Rb₂Cr₃As₃ is metallic, so its band gap is 0 eV. CrSiTe₃ is characterized by a band gap of 0.4 eV.